Reported measurements

compound & method & work function [eV] \\
\hline
Al2O3 (spacecraft surface material) & experiment & 3.9 \\
Ga & experiment & 4.26 \\
Mo & experiment & 4.31 \\
Sb (rhombohedral) & experiment & 4.55 \\
SrB6 (apparent (Richardson) work function) & experiment & 2.67 \\
Ti (thermal work function) & experiment & 4.16 \\
Fe & experiment & 4.48 \\
Nb ((310) face) & experiment & 4.18 \\